Reported measurements

compound, source, ordered moment [μB]
"URu2Si2 (low temperature ordered moment, for U)", measured, 0.03
"PrCrO3 (for Pr, 9 K)", measured, 0.6
"U0.95Th0.05Pt3 (approximate, for U)", measured, 0.6
"LuCrO3 (orthorhombic perovskite, for Cr)", measured, 2.5
"K2MnF4 (I4/mmm, K2NiF4 type, for Mn, 4.2 K)", measured, 4.5
"PrVO3 (distorted perovskite, for V, 4.2 K)", measured, 1.2
"YBa2Cu2.94Fe0.06O6.3 (saturation, M1 site (Cu1 chains), site average with Fe, for Cu)", measured, 0.06
"(La0.75Tb0.25)0.667Ca0.333MnO3 (Pnma, orthorhombic perovskite, GdFeO3 type, ferromagnetic component only; weak antiferromagnetic peaks also present, for Mn, 1.5 K)", measured, 2.6
"CeIn3 (Pm-3m, Cu3Au type, for Ce)", measured, 0.5